Reported measurements

According to lab measurements, Lu3Al5O12 (Ia-3d, garnet) has a thermal conductivity of 9.6 W/(m K). According to lab measurements, Fe has a thermal conductivity of 79.5 W/(m K). In the laboratory, NiCr2S4 (polycrystal, n-type, hot-pressed, 373 K) shows a thermal conductivity of 1.4 W/(m K). In the laboratory, Fe (from smoothed fit to data, 298 K) shows a thermal conductivity of 81.111 W/(m K). In the laboratory, Cu (4N purity, residual resistance ratio 160, maximum, 18 K) shows a thermal conductivity of 3100 W/(m K). According to lab measurements, Te (in the basal plane, 600 K) has a thermal conductivity of 1.4 W/(m K). In the laboratory, Si3N4 (298 K) shows a thermal conductivity of 39.2 W/(m K). In the laboratory, SiC (ceramic, sintered, density 2.98 g/cm3, 873 K) shows a thermal conductivity of 39 W/(m K). In the laboratory, Pd (293 K) shows a thermal conductivity of 70.3 W/(m K). In the laboratory, AlN (oxygen 1-5e20 cm-3, 150 K) shows a thermal conductivity of 330 W/(m K). According to lab measurements, Zn (solid at melting point, 692 K) has a thermal conductivity of 90 W/(m K). In the laboratory, Ge (673 K) shows a thermal conductivity of 19 W/(m K).